Measured properties

Task: give the experimental result for Pb (293 K).
Answer: resistivity 20 μΩ cm

Task: give the experimental result for Cu0.256Au0.744 (10 wt% Cu, 293 K).
Answer: resistivity 10.86 μΩ cm

Q: What resistivity has been measured for W2C (approximate)?
A: 80 μΩ cm.

Task: give the experimental result for Cu (273 K).
Answer: resistivity 1.543 μΩ cm